Measured properties

W (4f7/2, minor W phase in exfoliated WS2, for W) by measurement -> core-level binding energy 31.8 eV
Al2O3 (γ, 2p, C 1s = 284.4 eV reference, for Al) by measurement -> core-level binding energy 73.6 eV